{"formula": "Cu2O (film, direct, electrodeposited on ITO-coated glass, Tauc plot)", "source": "experimental", "optical gap [eV]": 2.38}
{"formula": "WO3 (film, sputtered at 11.44% O2 partial pressure, on glass, optical absorption Tauc plot)", "source": "experimental", "optical gap [eV]": 3.04}
{"formula": "NiO (film, cubic, 1 wt% Cu-doped, direct allowed, annealed at 873 K, Tauc plot)", "source": "experimental", "optical gap [eV]": 3.39}
{"formula": "PbSe(CdSe)0.03 (n-type, Sb-doped, nominal PbSe-3%CdSe, FTIR absorption, 673 K)", "source": "experimental", "optical gap [eV]": 0.38}
{"formula": "TiO2 (amorphous, film, as-deposited, sputtered, optical absorption edge)", "source": "experimental", "optical gap [eV]": 3.65}
{"formula": "Ga2O3 (β, absorption edge, E parallel to c, polarised optical transmission, along c, 298 K)", "source": "experimental", "optical gap [eV]": 4.48}
{"formula": "As32S34Se34 (amorphous, film, Tauc gap, as-deposited, unexposed, 125 nm thick, Tauc plot)", "source": "experimental", "optical gap [eV]": 2.0}
{"formula": "La1.67Sr0.33NiO4 (charge gap in charge-ordered state, optical spectra, 10 K)", "source": "experimental", "optical gap [eV]": 0.26}
{"formula": "ZnO (P63mc, film, wurtzite, direct, pulsed laser deposited at 300 °C, 5 Hz, Tauc plot)", "source": "experimental", "optical gap [eV]": 3.14}
{"formula": "CdTe (film, cubic, GCT post-growth treated, 50 ppm I in bath, optical absorption, 298 K)", "source": "experimental", "optical gap [eV]": 1.45}
{"formula": "Zn0.9Co0.1O (film, nominal 10% Co doping)", "source": "experimental", "optical gap [eV]": 3.1}
{"formula": "Si (amorphous, film, PECVD from silane)", "source": "experimental", "optical gap [eV]": 1.7}
{"formula": "SnO2 (P42/mnm, film, cassiterite, F-doped (10% F), n-type, gap widened by conduction-band filling, optical transmission)", "source": "experimental", "optical gap [eV]": 4.21}
{"formula": "BaMoO4 (I41/a, powder, scheelite, ball-milled 30 min at 850 rpm, crystallite size 27 nm, UV-Vis absorption)", "source": "experimental", "optical gap [eV]": 4.47}
{"formula": "CuInSe2", "source": "experimental", "optical gap [eV]": 0.95}
{"formula": "In2O3 (film, direct allowed, 70 nm thick, annealed at 300 C, Tauc plot)", "source": "experimental", "optical gap [eV]": 3.63}